Experimental results

Experiments find that Sb2Te3 (300 K) has a hole mass of 0.34 m_e. Experiment gives CdS (P63mc, wurtzite, top valence band (Γ9), approximate, along c) a hole mass of 5 m_e. Experiments find that In0.53Ga0.47As (F-43m, zinc blende, heavy hole, along [111]) has a hole mass of 0.6 m_e. Experiment gives CdSb (orthorhombic, longitudinal) a hole mass of 0.094 m_e. Experiment gives Bi2Te3 (six-valley band, longitudinal, 298 K) a hole mass of 0.207 m_e. Experiments find that Pb0.97Na0.03Se (conductivity (susceptibility) mass, p-type, approximate, 298 K) has a hole mass of 0.5 m_e. Experiments find that PbTe (valence band edge, single ellipsoid, units of m0, transverse) has a hole mass of 0.022 m_e. Experiments find that InP (mean value) has a hole mass of 0.4 m_e. Experiments find that InP (F-43m, zincblende, averaged, heavy holes) has a hole mass of 0.58 m_e. Experiment gives Si (heavy holes) a hole mass of 0.523 m_e. Experiments find that ZnTe (along [100], heavy holes) has a hole mass of 0.64 m_e. Experiment gives GaAs (8e+13 carriers per cm³, split-off, 30 K) a hole mass of 0.154 m_e. Experiments find that PbTe (band curvature mass, single valley, transverse, 298 K) has a hole mass of 0.02 m_e. Experiment gives CuCl a hole mass of 1.8 m_e. Experiments find that InSb (F-43m, zincblende, band edge, light holes) has a hole mass of 0.015 m_e. Experiments find that PtSb2 (Pa-3, cubic, ellipsoid, parallel component) has a hole mass of 0.168 m_e.